Se (at 620 nm, in the basal plane) by measurement -> extinction coefficient 0.6497
Cu (film, at 1000 nm) by measurement -> extinction coefficient 6.272
Al (film, at 2500 nm, indicative, varies with preparation) by measurement -> extinction coefficient 19.975
Ti (at 3.136 nm) by measurement -> extinction coefficient 0.0004